Measurements on Co (ε (hexagonal)) yield a density of 8.871 g/cm³.

By experiment, one obtains for Na3.45Sr2.55InSb4 (calculated from X-ray cell, 200 K) a density of 4.12 g/cm³.

Measurements on WC (hexagonal, given as specific gravity) yield a density of 15.6 g/cm³.

Measurements on I2 (given as specific gravity, 293 K) yield a density of 4.94 g/cm³.

Measurements on CaAl2Si2O8 (anorthite, natural sample, 98.0 mol% anorthite) yield a density of 2.749 g/cm³.

By experiment, one obtains for NaHSi2O4(OH)2(H2O)2 (Pmna, kanemite) a density of 1.926 g/cm³.

Measurements on MgSO3(H2O)6 yield a density of 1.72 g/cm³.

Measurements on P4S7 (α, monoclinic, 290 K) yield a density of 2.19 g/cm³.